Q: What optical gap has been measured for PtS (P42/mmc, polycrystal, tetragonal, B17)?
A: 0.8 eV.

Q: What optical gap has been measured for In2O3 (film, cubic, direct; spray pyrolysis on glass at 500 °C, 0.04 mol/l In solution, Tauc plot, 298 K)?
A: 3.17 eV.

Q: What optical gap has been measured for CuIn0.65Al0.35Se2 (film)?
A: 1.45 eV.

Task: give the experimental result for AgGaGeS4 (at fixed absorption level 300 cm-1, optical transmission, 300 K).
Answer: optical gap 2.83 eV

Q: What optical gap has been measured for (In0.36Ga0.64)2O3 (film, direct, sputtered film, ellipsometry)?
A: 4.02 eV.

Q: What optical gap has been measured for SnO2 (film, 5.3e+20 carriers per cm³, ALD film grown with H2O2, n-type, Burstein-Moss shifted)?
A: 3.66 eV.

Task: give the experimental result for Si (amorphous, film, hydrogenated a-Si:H, undoped, PECVD at 230 C).
Answer: optical gap 1.6 eV

Q: What optical gap has been measured for AlN (P63mc, film, wurtzite, c-oriented film, A/C exciton edge, not the smallest gap, optical absorption, 298 K)?
A: 6.2 eV.

Q: What optical gap has been measured for SnO2 (film, 7.3e+20 carriers per cm³, not purposely doped, hydrolysis-deposited, high carrier density)?
A: 4.6 eV.

Q: What optical gap has been measured for Zn0.96Fe0.04O (direct gap, UV-vis Tauc plot)?
A: 3.43 eV.

Task: give the experimental result for CdTe (film, direct, co-sputtered, optical absorption).
Answer: optical gap 1.5 eV

Q: What optical gap has been measured for BP (F-43m, zincblende, diffuse reflection, 298 K)?
A: 2.4 eV.

Q: What optical gap has been measured for BaBi2O6 (diffuse reflectance)?
A: 1.93 eV.

Q: What optical gap has been measured for Si (amorphous, film, hydrogenated a-Si:H, undoped, Tauc extrapolation)?
A: 1.8 eV.

Q: What optical gap has been measured for SnS2 (film, hexagonal, direct-allowed plot, 200 nm thick film, Tauc plot)?
A: 2.98 eV.

Q: What optical gap has been measured for GeS2 (amorphous, Tauc gap, 298 K)?
A: 3.07 eV.

Q: What optical gap has been measured for CdS (P63mc, wurtzite, direct, n-type)?
A: 2.42 eV.

Task: give the experimental result for Rb2Te (film, optical absorption edge).
Answer: optical gap 3.5 eV

Task: give the experimental result for InGaZnO4 (amorphous, film, high-quality film, In:Ga:Zn = 1:1:1, approximate, Tauc plot).
Answer: optical gap 3.2 eV

Q: What optical gap has been measured for C (Fd-3m, diamond, indirect excitonic gap, free-exciton TO threshold plus TO phonon energy, luminescence)?
A: 5.41 eV.

Task: give the experimental result for LuFe0.85Co0.15O3 (powder, UV-visible absorption).
Answer: optical gap 1.75 eV

Q: What optical gap has been measured for In2S3 (film, β, undoped, direct-gap Tauc fit, Tauc plot)?
A: 2.68 eV.

Task: give the experimental result for Cu2O (film, direct, film S5 of increasing thickness series, Tauc plot).
Answer: optical gap 2.11 eV

Task: give the experimental result for KNb3O8 (powder, solid-state synthesis, photocatalyst powder).
Answer: optical gap 3.06 eV